Laboratory data

Na4Ca(SO4)3(H2O)2 (at 589 nm, eugsterite, greatest principal value) by measurement -> refractive index 1.5
Cu(UO2)2(PO4)2(H2O)8 (P4/n, at 589 nm, metatorbernite, approximate, along c) by measurement -> refractive index 1.6
CuI (F-43m, at 670.8 nm, marshite, natural crystal, Li line) by measurement -> refractive index 2.3
NaBSiO4 (at 589 nm, isometric) by measurement -> refractive index 1.6
GeO2 (P3121, at 589 nm, trigonal, along c) by measurement -> refractive index 1.7
(ZrO2)0.76(CaO)0.24 (at 633 nm, cubic) by measurement -> refractive index 2.1
Mn5Si2O8(OH)2 (P21/c, at 589 nm, alleghanyite, greatest principal value) by measurement -> refractive index 1.8
Si3N4 (amorphous, film, at 1550 nm, telecom C-band, waveguide material) by measurement -> refractive index 2
LiAlSi4O10 (at 589 nm, petalite, monoclinic, middle principal value) by measurement -> refractive index 1.5
Ir (at 2000 nm) by measurement -> refractive index 4.3
Ca5H2(AsO4)4(H2O)9 (at 589 nm, guerinite, greatest principal value) by measurement -> refractive index 1.6
Mg2Sn (at 550 nm, approximate value) by measurement -> refractive index 4.2